- Fe (γ, for Ni, 1403 to 1653 K): activation energy of diffusion (measured) 67 kcal/mol
- Cu0.972Al0.028 (polycrystal, for Cu, 1073 to 1313 K): activation energy of diffusion (measured) 48 kcal/mol
- SiO2 (amorphous, for D2, 407 to 417 K): activation energy of diffusion (measured) 12 kcal/mol